composition	unit cell (experimental)
Ca10(PO4)6F2 (apatite, prepared at 1000 °C)	a = 9.38 Å, c = 6.88 Å
Pb5Sb4S11 (α, monoclinic, mineral boulangerite)	b = 23.45 Å
Te(OH)6(K3P3O9)(H2O)2	a = 15.57 Å, b = 7.44 Å, c = 14.85 Å
Nb0.75Hf0.25 (Im-3m, polycrystal, bcc, cold-worked)	a = 3.35 Å